Experimental results

C (Fd-3m, diamond, 1000 K) was studied experimentally, and its linear thermal expansion coefficient equals 4.4 10⁻⁶/K.
As measured, ZrH1.83 is found to have a linear thermal expansion coefficient of 9.2 10⁻⁶/K.
As measured, Cu (273 to 1273 K) is found to have a linear thermal expansion coefficient of 20 10⁻⁶/K.
Al2O3 (sapphire, 343 to 643 K) was studied experimentally, and its linear thermal expansion coefficient equals 7.7 10⁻⁶/K.
AlN (ceramic, 273 to 1273 K) was studied experimentally, and its linear thermal expansion coefficient equals 6 10⁻⁶/K.
As measured, Fe (bcc, 298 K) is found to have a linear thermal expansion coefficient of 12 10⁻⁶/K.
As measured, Ni (1000 K) is found to have a linear thermal expansion coefficient of 17 10⁻⁶/K.
As measured, SiC (hexagonal, along c, 300 to 350 K) is found to have a linear thermal expansion coefficient of 3.2 10⁻⁶/K.